Some typical values of the band gap are 1.56 eV for B (β-rhombohedral) and 0.5 eV for B₆Si.